Q: What standard entropy has been measured for Ca2MgSi2O7 (akermanite, 298.15 K)?
A: 212.5 J/(mol K).

Task: give the experimental result for CdCl2 (298 K).
Answer: standard entropy 115.3 J/(mol K)

Task: give the experimental result for BeO (hexagonal, 298 K).
Answer: standard entropy 13.8 J/(mol K)

Q: What standard entropy has been measured for Al2SiO5 (P-1, kyanite, optimised to fit calorimetry and reversal experiments, 298 K)?
A: 82.302 J/(mol K).

Q: What standard entropy has been measured for Mg(OH)Cl (298 K)?
A: 82.84 J/(mol K).

Task: give the experimental result for MnS (298 K).
Answer: standard entropy 78.02 J/(mol K)

Task: give the experimental result for AlF3 (298 K).
Answer: standard entropy 67 J/(mol K)

Task: give the experimental result for K2O (298 K).
Answer: standard entropy 94 J/(mol K)

Task: give the experimental result for Fe3O4 (magnetite, 298 K).
Answer: standard entropy 145.27 J/(mol K)

Q: What standard entropy has been measured for SiO2 (α-quartz, 298.15 K)?
A: 41.5 J/(mol K).

Task: give the experimental result for Al (298 K).
Answer: standard entropy 28.702 J/(mol K)

Task: give the experimental result for Sr (298 K).
Answer: standard entropy 55.4 J/(mol K)